Mg3(PO4)2 (at 589 nm, least principal value) by measurement -> refractive index 1.5
Pb3(CO3)2(OH)2 (powder, average over directions) by measurement -> refractive index 2
NaH2AsO4(H2O) (at 589 nm, orthorhombic, middle principal value) by measurement -> refractive index 1.6
Fe2SiO4 (Pnma, at 589 nm, fayalite, middle principal value) by measurement -> refractive index 1.9
Al (at 300 nm) by measurement -> refractive index 0.29
KAl(SeO4)2(H2O)12 (at 589 nm) by measurement -> refractive index 1.5
LiTaO3 (at 1060 nm, in the basal plane, 293 K) by measurement -> refractive index 2.1
Cu (film, at 550 nm) by measurement -> refractive index 0.7